Reported measurements

Task: give the experimental result for CoSb2 (P21/c, 300 K).
Answer: density 8.34 g/cm³

Q: What density has been measured for TiP (crystal or theoretical maximum density)?
A: 4.08 g/cm³.

Q: What density has been measured for FeTiNdO5 (Pbam, powder, HoMn2O5 type)?
A: 5.66 g/cm³.

Task: give the experimental result for K2Mn(SO4)2(H2O)4 (293 K).
Answer: density 2.234 g/cm³